Experiment gives MoS2 (at 640 nm, molybdenite, R1, lower of two polarisations) a reflectance of 20 %.